Reported measurements

formula	thermal conductivity (experimental) [W/(m K)]
UO2 (300 K)	9.8